Reported measurements

composition, source, static permittivity
"BaBi0.45(CoTi)1.2Fe9.15O19 (ceramic, M-type hexaferrite, 95% dense, sintered at 920 C, radio frequency, 298 K)", measured, 21.41
"PbZr0.5Ti0.5O3 (film, ion-beam deposited film, 90 nm thick)", measured, 900
"BaTi0.5Ni0.25W0.25O3 (ceramic, at microwave frequency)", measured, 24.2
"K0.8Na0.2NbO3 ([001]C-poled, free (constant stress), 1 kHz, along c)", measured, 313
"Ge (Fd-3m, diamond, 77 K)", measured, 15.8
"Pb0.93La0.07Zr0.638625Ti0.343875O3 (film, 1 kHz-1 MHz, low field)", measured, 2100
"CuCl (F-43m, zincblende, unclamped (constant stress))", measured, 10
SiC (300 K), measured, 10